{"formula": "PbTe (listed as (light) hole mobility, 298 K)", "source": "experimental", "hole mobility [cm²/(V s)]": 750}
{"formula": "Ga0.87In0.13As0.12Sb0.88 (film, 2e+16 carriers per cm³, nominally undoped p-type, MBE-grown, approximate value, Hall, 300 K)", "source": "experimental", "hole mobility [cm²/(V s)]": 300}
{"formula": "Se (amorphous, 298 K)", "source": "experimental", "hole mobility [cm²/(V s)]": 0.14}
{"formula": "GaAs (2.3e+16 carriers per cm³, p-type, Cu-diffused at 850 C for 1 h, horizontal Bridgman, Hall, 300 K)", "source": "experimental", "hole mobility [cm²/(V s)]": 272}